Measured properties

compound & method & refractive index \\
\hline
ZnS (F-43m, at 1058 nm, zincblende) & experiment & 2.3 \\
Mg1.58Fe0.42SiO4 (at 589 nm, olivine, natural meteoritic olivine, composition inferred from indices, greatest principal value) & experiment & 1.7 \\